Measured properties

## Ag3SbS3 (R3c, pyrargyrite, 300 K)
Experimental results
static permittivity: 27